Values from experiment

RbNiF3 (6H hexagonal perovskite, 4.2 K) | lab-measured | saturation moment per atom 0.152 μB
Fe2O3 (maghemite, 273 K) | lab-measured | saturation moment per atom 0.44 μB
Tm (low field, ferrimagnetic antiphase domain state, along c) | lab-measured | saturation moment per atom 1.001 μB
Ni2MnGa (Heusler) | lab-measured | saturation moment per atom 1.05 μB
Mn2Ga (I4/mmm, D022) | lab-measured | saturation moment per atom 0.47 μB
Co64V15Si12Al9 (martensite, spontaneous magnetization, 6 K) | lab-measured | saturation moment per atom 0.17 μB
Lu3Fe5O12 (Ia-3d, garnet) | lab-measured | saturation moment per atom 0.25 μB
Fe (well below Curie temperature) | lab-measured | saturation moment per atom 2.22 μB